Measured properties

LiMn1.5Ni0.5O4 (P4332, powder, cation-ordered spinel, nominal composition, 1.7% NiO impurity) by measurement -> unit cell a = 8.167 Å
ThO2 (Fm-3m, C1 (fluorite)) by measurement -> unit cell a = 5.584 Å
Ga2Te3 (F-43m, zincblende) by measurement -> unit cell a = 5.898 Å
MoNb15O40F (monoclinic) by measurement -> unit cell a = 22.29 Å, b = 3.831 Å, c = 20.27 Å
V5Sb4 (I4/m, Ti5Te4 type) by measurement -> unit cell a = 9.81 Å, c = 3.5 Å
ZnPo (F-43m, sphalerite, 298 K) by measurement -> unit cell a = 6.309 Å
Na3(BO2)3 by measurement -> unit cell a = 11.94 Å, c = 6.49 Å
GdNi4 (hexagonal) by measurement -> unit cell a = 5.35 Å, c = 5.83 Å
GeO2 (P42/mnm, rutile) by measurement -> unit cell a = 4.403 Å, c = 2.866 Å
Al2Cu (I4/mcm, θ, C16) by measurement -> unit cell a = 6.066 Å, c = 4.874 Å
K0.54Sn4.92Bi2.54Se9 (orthorhombic) by measurement -> unit cell a = 4.21 Å, b = 14.006 Å, c = 32.451 Å
K0.53Mn2.37Fe1.24(PO4)3 (alluaudite type) by measurement -> unit cell a = 12.272 Å, b = 12.606 Å, c = 6.416 Å